compound, source, bond length [Å]
"ZrCl (R-3m, 3R, shortest Zr-Zr distance, approximate, for Zr-Zr)", measured, 3.1